In the laboratory, SiO2 (quartz (amethyst quartz)) shows a density of 2.65 g/cm³.